Reported measurements

BeSe (F-43m, zincblende) was studied experimentally, and its unit cell equals a = 5.11 Å.

As measured, NiS (millerite) is found to have a unit cell of a = 9.607 Å, c = 3.143 Å.

As measured, K1.33Mn8O16 (I4/m, hollandite type) is found to have a unit cell of a = 9.866 Å, c = 2.872 Å.

As measured, SmI3 (R-3, powder, BiI3 type) is found to have a unit cell of a = 7.59 Å, c = 20.88 Å.